Reported measurements

Experiments find that FeO(OH) (feroxyhyte (δ)) has a unit cell of a = 2.93 Å, c = 4.6 Å.
Experiment gives P4S10 (triclinic) a unit cell of a = 9.07 Å, b = 9.2 Å, c = 9.24 Å.
Experiments find that Ti2GaN (hexagonal) has a unit cell of a = 3.003 Å.
Experiments find that TiNiSn (F-43m, half-Heusler, MgAgAs type) has a unit cell of a = 5.93 Å.
Experiments find that KCrS2 has a unit cell of a = 3.602 Å.
Experiments find that Er2Ru3Ge5 (U2Co3Si5 type) has a unit cell of a = 9.752 Å, b = 12.4 Å, c = 5.696 Å.
Experiment gives Pt5AlP (tetragonal) a unit cell of a = 3.896 Å, c = 6.818 Å.
Experiment gives NiO (Li-doped, 5.31% Ni3+) a unit cell of a = 4.168 Å.
Experiment gives TiN (Fm-3m, NaCl type (B1)) a unit cell of a = 4.225 Å.
Experiments find that ZnGeAs2 has a unit cell of a = 5.67 Å.
Experiments find that RbCl (Fm-3m, NaCl structure, 293 K) has a unit cell of a = 6.59 Å.
Experiment gives Ca2Al4Si8O24(H2O)13 (R-3m, chabazite) a unit cell of c = 15.06 Å.